By experiment, one obtains for Ti3TlN (Pm-3m, perovskite) a unit cell of a = 4.191 Å.
Measurements on Ne (Fm-3m, fcc) yield a unit cell of a = 4.47 Å.
By experiment, one obtains for Al5C4SiN (hexagonal) a unit cell of a = 3.25 Å, c = 40.177 Å.
Measurements on Mg2Ho7Si6O23(OH)3 (R3c) yield a unit cell of a = 10.44 Å, c = 35.92 Å.
Measurements on Rb2CoF4 (I4/mmm, K2NiF4 type) yield a unit cell of a = 4.135 Å, c = 13.67 Å.
By experiment, one obtains for HoB6 (polycrystal) a unit cell of a = 4.096 Å.
By experiment, one obtains for UO2(OH)2 (α) a unit cell of a = 4.242 Å, b = 10.302 Å, c = 6.868 Å.
By experiment, one obtains for Sn17Zn7As22I8 (clathrate-I) a unit cell of a = 11.157 Å.